Reported measurements

| compound | band gap [eV], experimental |
|---|---|
| CuInSe2 (chalcopyrite, direct) | 1.04 |
| Mg0.5Zn0.5O (film, metastable solid solution) | 4.5 |
| SnSe (direct, 298 K) | 0.9 |
| (Cs6Br)2Cs5(Ga15Ge9Se48) | 2.75 |
| WS2 (bulk, not monolayer) | 1.4 |
| GaSb (direct, Γ15v-Γ1c transition) | 0.7 |
| SiO2 (amorphous, film, approximate, gate oxide) | 9.0 |
| ZnS (direct, 298 K) | 3.84 |